Values from experiment

Q: What unit cell has been measured for Nb2O5 (H, α-monoclinic)?
A: b = 3.816 Å.

Task: give the experimental result for Ca1.2Al4Si8O1.6N14.4 (trigonal).
Answer: unit cell a = 7.917 Å, c = 5.756 Å

Q: What unit cell has been measured for (NH4)3MoO3F3?
A: a = 9.12 Å.

Task: give the experimental result for NdCo5H2.2.
Answer: unit cell a = 8.819 Å, b = 5.247 Å, c = 8.092 Å

Q: What unit cell has been measured for TiB2?
A: a = 3.032 Å, c = 3.222 Å.

Task: give the experimental result for TiO (Fm-3m, B1).
Answer: unit cell a = 4.17 Å

Task: give the experimental result for MgI2 (P-3m1, CdI2 type).
Answer: unit cell a = 4.14 Å, c = 6.9 Å

Q: What unit cell has been measured for Au2Pb (fcc)?
A: a = 7.92 Å.